Reported measurements

- NaH (298 K): heat capacity (measured) 36.39 J/(mol K)
- Ir (fcc, 298 K): heat capacity (measured) 25.2 J/(mol K)
- Ti (298 K): heat capacity (measured) 24.99 J/(mol K)
- C (Fd-3m, diamond, 298.15 K): heat capacity (measured) 6.121 J/(mol K)
- Re (hcp, 293 K): heat capacity (measured) 25.7 J/(mol K)
- Si (n-type, 0.003 ohm cm, 295.2 K): heat capacity (measured) 19.7 J/(mol K)
- C (graphite, 273 K): heat capacity (measured) 7.69 J/(mol K)
- Cu: heat capacity (measured) 24.1 J/(mol K)
- FeSiO3 (298 K): heat capacity (measured) 89.4 J/(mol K)
- Na0.46Ca0.54Al1.54Si2.46O8 (plagioclase, 273 K): heat capacity (measured) 190 J/(mol K)
- SnPt (298.15 K): heat capacity (measured) 50.2 J/(mol K)
- ZrH2 (298 K): heat capacity (measured) 31 J/(mol K)
- AgBr (298 K): heat capacity (measured) 52 J/(mol K)
- MgAl2O4 (Fd-3m, spinel, 298.15 K): heat capacity (measured) 116.2 J/(mol K)
- ZrCl4 (298 K): heat capacity (measured) 119.9 J/(mol K)
- CdSnAs2: heat capacity (measured) 97.6 J/(mol K)
- U (orthorhombic): heat capacity (measured) 27.67 J/(mol K)
- Ba (bcc, 293 K): heat capacity (measured) 26.4 J/(mol K)
- In (300 K): heat capacity (measured) 26.9 J/(mol K)
- Na2CO3 (298 K): heat capacity (measured) 111.33 J/(mol K)
- Mo (bcc, 293 K): heat capacity (measured) 24 J/(mol K)
- Rh (listed as c_v, 293 K): heat capacity (measured) 25.5 J/(mol K)
- LiBH4 (298 K): heat capacity (measured) 82.6 J/(mol K)
- PbBr2 (297 K): heat capacity (measured) 79.5 J/(mol K)
- Fe: heat capacity (measured) 26.65 J/(mol K)
- Ni3Al: heat capacity (measured) 100 J/(mol K)
- HfN: heat capacity (measured) 40.4 J/(mol K)
- NiTe2 (298.15 K): heat capacity (measured) 75.9 J/(mol K)
- K (listed as c_v, 293 K): heat capacity (measured) 29 J/(mol K)
- Co3O4 (298 K): heat capacity (measured) 123 J/(mol K)
- Rh (298 K): heat capacity (measured) 25.36 J/(mol K)
- Ca2SiO4 (β (larnite), 298.15 K): heat capacity (measured) 128.6 J/(mol K)